formula	vacancy migration energy (measured) [kJ/mol]
NaBr (approximate, for Na)	84